## MnAlGe (film, polycrystalline film)
Measured results
Curie temperature: 245 °C

## Ni (fcc, approximate)
Measured results
Curie temperature: 360 °C

## Fe (approximate, rounded value)
Measured results
Curie temperature: 800 °C

## Mg0.6Fe2.4O4 (Fd-3m, spinel)
Measured results
Curie temperature: 530 °C

## Fe3O4 (film, phase formed by reduction in vacuum within an annealed Fe2O3-K2O-Bi2O3 film)
Measured results
Curie temperature: 580 °C

## Bi9Ti3Fe5O27 (weak ferromagnet, magnetic ordering temperature)
Measured results
Curie temperature: 130 °C

## SmFe11TiN (N content 1-δ, nearly full occupancy)
Measured results
Curie temperature: 496 °C

## Ni (99.98% Ni commercial grade)
Measured results
Curie temperature: 353 °C

## Ni0.776Fe0.224 (78.5Ni-21.5Fe by weight, rapidly cooled)
Measured results
Curie temperature: 580 °C

## Fe2.4Ti0.6O4 (Fd-3m, titanomagnetite, inverse spinel)
Measured results
Curie temperature: 150 °C

## Ni0.981Mo0.019
Measured results
Curie temperature: 266 °C

## Mn0.536Zn0.437Fe2.027O4 (ceramic, spinel, from 51 Fe2O3, 27 MnO, 22 ZnO mole-%)
Measured results
Curie temperature: 125 °C

## ZnFe2O4 (spinel, rapidly quenched; otherwise nonmagnetic)
Measured results
Curie temperature: 60 °C

## Fe3C
Measured results
Curie temperature: 213 °C

## Ba0.5Sr0.5Fe11.6Zn0.2Ti0.2O19 (powder)
Measured results
Curie temperature: 440 °C

## Fe0.75Pt0.25
Measured results
Curie temperature: 80 °C

## Fe2O3 (γ (spinel))
Measured results
Curie temperature: 575 °C

## Ni0.8Zn0.2Fe2O4 (spinel)
Measured results
Curie temperature: 460 °C

## Co3C
Measured results
Curie temperature: 237 °C

## Mn2Sb
Measured results
Curie temperature: 293 °C

## Ba0.5Sr0.5Fe10.8Zn0.6Ti0.6O19 (powder, magnetoplumbite, little secondary phase present)
Measured results
Curie temperature: 340 °C

## MgGa0.8Fe1.2O4 (Fd-3m, polycrystal, spinel, quenched)
Measured results
Curie temperature: -20 °C

## Ni
Measured results
Curie temperature: 340 °C

## Mg1.7Fe0.6V0.7O4 (Fd-3m, spinel, quenched from 850 C)
Measured results
Curie temperature: -170 °C

## NiFe1.55Al0.45O4
Measured results
Curie temperature: 465 °C

## Mn0.25Co0.25Al0.50 (Pm-3m, kappa phase (CsCl type))
Measured results
Curie temperature: 121 °C

## PbFe12O19 (magnetoplumbite)
Measured results
Curie temperature: 452 °C

## Ni0.973Co0.027Fe2O4 (ceramic)
Measured results
Curie temperature: 590 °C

## GdFe2 (polycrystal)
Measured results
Curie temperature: 525 °C

## Sm2Fe17N3 (approximate value)
Measured results
Curie temperature: 470 °C

## Sm2Fe17N3 (N content 3-δ, nearly full occupancy)
Measured results
Curie temperature: 476 °C

## Fe0.9355Sn0.0645 (bcc)
Measured results
Curie temperature: 764.2 °C